Values from experiment

Q: What unit cell has been measured for LiFeO2 (I41/amd, LiFeO2 type)?
A: a = 4.06 Å.

Q: What unit cell has been measured for K2Ni(SO4)2(H2O)6 (Tutton's salt)?
A: a = 8.98 Å, b = 12.17 Å, c = 6.13 Å.

Task: give the experimental result for ThC (fcc).
Answer: unit cell a = 5.35 Å

Q: What unit cell has been measured for As4S3 (dimorphite (II))?
A: a = 11.24 Å, b = 9.9 Å, c = 6.56 Å.

Task: give the experimental result for LuSi1.66 (P6/mmm, AlB2 type).
Answer: unit cell a = 3.75 Å, c = 4.04 Å

Q: What unit cell has been measured for PrLuO3 (orthorhombic)?
A: a = 5.75 Å, b = 5.98 Å, c = 8.32 Å.

Q: What unit cell has been measured for Ca5Si6O17(H2O)5 (clinotobermorite MDO2, triclinic C-centred cell)?
A: a = 11.27 Å, b = 7.34 Å, c = 11.47 Å.

Q: What unit cell has been measured for Nd6MnSi2S14?
A: a = 10.12 Å, c = 5.69 Å.

Task: give the experimental result for LiCdBO3 (P-6, hexagonal).
Answer: unit cell a = 8.32 Å, c = 3.26 Å

Q: What unit cell has been measured for CaCO3 (R-3c, calcite)?
A: a = 4.98 Å, c = 17.02 Å.

Q: What unit cell has been measured for Cs2CrF6 (Fm-3m, K2PtCl6 type)?
A: a = 9.02 Å.

Q: What unit cell has been measured for Ba(Mg0.5U0.5)O3 (Fm-3m, (NH4)3FeF6 type)?
A: a = 8.38 Å.

Q: What unit cell has been measured for Cd3N2 (Ia-3, D5_3 (bixbyite type))?
A: a = 10.79 Å.

Q: What unit cell has been measured for Ca3V2Ge3O12 (Ia-3d, garnet)?
A: a = 12.32 Å.

Q: What unit cell has been measured for BaMnO3 (low-temperature, BaNiO3 type, hexagonal axes, true symmetry uncertain)?
A: a = 5.67 Å.

Task: give the experimental result for Rb1.57Mn0.95Sn2.05S6 (trigonal).
Answer: unit cell a = 3.68 Å, c = 25.93 Å

Task: give the experimental result for Dy (P63/mmc, hcp).
Answer: unit cell a = 3.59 Å, c = 5.66 Å

Q: What unit cell has been measured for NiMnF6 (R-3, LiSbF6 type)?
A: a = 4.91 Å, c = 13.17 Å.

Task: give the experimental result for Nd3Cu4P4O2 (powder).
Answer: unit cell a = 3.96 Å, c = 26.55 Å

Task: give the experimental result for (La0.925Ba0.075)2CuO4 (orthorhombic).
Answer: unit cell c = 13.23 Å

Task: give the experimental result for TiC (Fm-3m, B1 (NaCl), MC_x).
Answer: unit cell a = 4.33 Å

Q: What unit cell has been measured for HoFe4P12 (Im-3, filled skutterudite)?
A: a = 7.79 Å.

Q: What unit cell has been measured for CuTlSe2 (I-42d, chalcopyrite, L.T., 298 K)?
A: a = 5.84 Å, c = 11.65 Å.

Task: give the experimental result for PbU7O22(H2O)12 (vandendriesscheite).
Answer: unit cell a = 14.07 Å, b = 40.85 Å, c = 43.33 Å